composition, source, unit cell
(NH4)2NaBi(NO2)6 (J2_1 or related), experimental, a = 10.99 Å
"Mn50Ni41Sn9 (Im-3m, powder, austenite, tungsten type, as-prepared, coexists with martensite, 298 K)", experimental, a = 2.99 Å
Yb2GeS4 (monoclinic), experimental, "a = 6.63 Å, b = 8.13 Å, c = 6.59 Å"
"Li0.11Mn0.89Se (Fm-3m, NaCl type)", experimental, a = 5.44 Å
"CuCoTiO4 (Fd-3m, spinel)", experimental, a = 8.45 Å
MgO, experimental, a = 4.21 Å
Al2SiO5 (andalusite), experimental, "a = 7.8 Å, b = 7.91 Å, c = 5.56 Å"
Cu4GeCo4Sn12S32 (tetragonal), experimental, "a = 7.16 Å, c = 10.11 Å"
AgAlP2S6 (orthorhombic), experimental, "a = 7.71 Å, b = 10.84 Å, c = 20.86 Å"
"Hg0.95Ba2Ca3Cu4O10.05 (polycrystal, Hg1234)", experimental, "a = 3.85 Å, c = 19.04 Å"
Cd4SiS6 (monoclinic), experimental, c = 12.35 Å
"Na2Al2Si3O10(H2O)3 (powder, paranatrolite, pseudo-orthorhombic setting)", experimental, "a = 19.07 Å, b = 19.13 Å, c = 6.58 Å"